Measured properties

NaCaAlF6(H2O) (at 589 nm, pachnolite, greatest principal value) by measurement -> refractive index 1.42
ThOF2 by measurement -> refractive index 1.52
BaTi(SiO3)3 (at 589 nm, middle principal value) by measurement -> refractive index 1.757
ZnO (long-wavelength limit, n infinity) by measurement -> refractive index 1.922
SiC (P63mc, 6H) by measurement -> refractive index 2.72
NaCaB5O9(H2O)5 (at 589 nm, probertite, middle principal value) by measurement -> refractive index 1.524
Cu (at 700 nm) by measurement -> refractive index 0.15
Na0.2Ca0.8Al1.8Si2.2O8 (at 589 nm, plagioclase (bytownite), least principal value) by measurement -> refractive index 1.566